## Pb (conductivity, 293 K)
Measured results
resistivity: 20.8 μΩ cm

## Cu0.9513Zn0.0487 (300 K)
Measured results
resistivity: 2.97 μΩ cm

## V (bcc, recommended, pure, corrected for thermal expansion, 1800 K)
Measured results
resistivity: 99.9 μΩ cm

## Hf
Measured results
resistivity: 33.1 μΩ cm

## TiC (Fm-3m, rock salt)
Measured results
resistivity: 52.5 μΩ cm

## Bi (compact bulk metal)
Measured results
resistivity: 119 μΩ cm

## Zn
Measured results
resistivity: 6.158 μΩ cm

## Pt0.826Rh0.174
Measured results
resistivity: 18.9 μΩ cm

## Ti2SC (300 K)
Measured results
resistivity: 52 μΩ cm

## Pt (wrought metal)
Measured results
resistivity: 9.85 μΩ cm

## Pt (293 K)
Measured results
resistivity: 11.5 μΩ cm

## Cu0.951Zn0.049 (95 wt% Cu, 300 K)
Measured results
resistivity: 2.97 μΩ cm

## V (600 K)
Measured results
resistivity: 41.1 μΩ cm

## SbSn (298 K)
Measured results
resistivity: 28.4 μΩ cm

## Mg (293 K)
Measured results
resistivity: 4.38 μΩ cm

## Bi (along c, 300 K)
Measured results
resistivity: 135 μΩ cm